The band gap is 0 eV for Rh₃Y, 6.0 eV for Y₃Sc₂Al₃O₁₂, 0 eV for YCoC and 1.7 eV for YBa₂Cu₃O₆.